Measured properties

When SrO (powder, isothermal) is measured, the bulk modulus is 90.6 GPa.
Researchers measured Co2SiO4 and found that its bulk modulus is 161 GPa.
When NaClO3 (cubic, from single-crystal elastic constants) is measured, the bulk modulus is 27.3 GPa.
Researchers measured GaAs (F-43m, zincblende, low-temperature limit) and found that its bulk modulus is 78.9 GPa.
When ZnTe (F-43m, zincblende) is measured, the bulk modulus is 51 GPa.
Researchers measured MnBr2 and found that its bulk modulus is 18.7 GPa.
When AgCl0.391Br0.609 (isothermal) is measured, the bulk modulus is 38 GPa.
Researchers measured (NH4)H2PO4 (tetragonal, Reuss value from single-crystal elastic constants, 293 K) and found that its bulk modulus is 26.5 GPa.
When BaO (Fm-3m, rock salt, adiabatic, 298 K) is measured, the bulk modulus is 61 GPa.
When Fe3S (zero-pressure value from fit to data up to 43 GPa, 300 K) is measured, the bulk modulus is 170 GPa.
When HfO2 (powder, isothermal, pressure derivative assumed 5) is measured, the bulk modulus is 145 GPa.
Researchers measured (NH4)2SO4 (orthorhombic, Reuss value from single-crystal elastic constants, 293 K) and found that its bulk modulus is 21.5 GPa.
Researchers measured Fe2SiO4 (spinel, isothermal) and found that its bulk modulus is 192 GPa.
Researchers measured MgAl2O4 (Fd-3m, spinel, natural crystal, adiabatic, cation-disordered by quenching from about 1060 K, 298 K) and found that its bulk modulus is 197.6 GPa.
Researchers measured Te0.21Se0.79 (amorphous) and found that its bulk modulus is 10.57 GPa.
Researchers measured Cu (zero-temperature value, 0 K) and found that its bulk modulus is 142 GPa.
Researchers measured Si (Fd-3m, polycrystal, Type II clathrate Si136, 298 K) and found that its bulk modulus is 90 GPa.
Researchers measured K (Im-3m, bcc) and found that its bulk modulus is 3.3 GPa.
Researchers measured Mg (220 K) and found that its bulk modulus is 35.9 GPa.
Researchers measured EuB6 (200 K) and found that its bulk modulus is 167 GPa.
When ZrMo2 is measured, the bulk modulus is 200.4 GPa.
When SnO2 (Pnma, PbCl2 type) is measured, the bulk modulus is 417 GPa.
Researchers measured Al2O3 (adiabatic, 800 K) and found that its bulk modulus is 244.4 GPa.
Researchers measured KF (Fm-3m, rocksalt, adiabatic) and found that its bulk modulus is 31 GPa.